Reported measurements

Experiment gives Re (polycrystal, hcp, 2000 K) a resistivity of 100 μΩ cm.

Experiments find that Au (200 K) has a resistivity of 1.462 μΩ cm.

Experiment gives Nb0.94Ta0.06 (annealed, 293 K) a resistivity of 18 μΩ cm.

Experiment gives UAl2 (Fd-3m, MgCu2 type, 300 K) a resistivity of 150 μΩ cm.

Experiments find that TiN (bulk) has a resistivity of 21.7 μΩ cm.

Experiment gives ZnCu (298 K) a resistivity of 6 μΩ cm.

Experiments find that Mg (wire) has a resistivity of 4.6 μΩ cm.

Experiments find that Mg0.9090Al0.0910 (400 K) has a resistivity of 19.2 μΩ cm.

Experiments find that HfB2 (P6/mmm, C32) has a resistivity of 15.8 μΩ cm.

Experiments find that Ti0.971Sn0.029 (polycrystal, quenched from 1300 C, 77.3 K) has a resistivity of 56.7 μΩ cm.

Experiments find that K0.3MoO3 (conductivity, along [20-1], 298 K) has a resistivity of 100000 μΩ cm.

Experiments find that Ni (fcc, pure nickel, derived from samples of different purity, 1600 K) has a resistivity of 55.05 μΩ cm.